{"formula": "Zr (polycrystal, β, for Ce, 1153 to 1873 K)", "source": "measured", "diffusion prefactor D0 [cm²/s]": 3.16}